By experiment, one obtains for MoO3 (3d5/2, approximate, referenced to C 1s = 284.6 eV, for Mo) a core-level binding energy of 232.2 eV.

By experiment, one obtains for La0.80Sr0.20CrO3 (2p3/2, Cr3+ component, C 1s at 284.8 eV, for Cr) a core-level binding energy of 575.9 eV.